Values from experiment

composition & method & bond length [Å] \\
\hline
Nd2CuO4 (I4/mmm, Nd2CuO4 type, for Cu-O) & experiment & 2 \\
ZnF2(Pb5(CrO4)3SiO4)2 (P-1, hemihedrite, Cr(3)-O(12), for Cr-O) & experiment & 1.7 \\
FeSe (NiAs type, for Fe-Se) & experiment & 2.6 \\
Tl3PdCl5 (Pbca, orthorhombic, shortest of three Pd-Cl distances, for Pd-Cl) & experiment & 2.3 \\
KNCS (for C-N) & experiment & 1.1 \\
Cd0.74Zn1.76Fe(P2O7)2 (C2221, mean of FeO6 octahedron, for Fe-O) & experiment & 2 \\
HfS3 (P21/m, ZrSe3 type, variant A, shortest metal-chalcogen distance, for Hf-S) & experiment & 2.6 \\
Si (for Si-Si) & experiment & 2.4 \\